In the laboratory, TeO2 (paratellurite, 298 K) shows an elastic constant C44 of 24.4 GPa.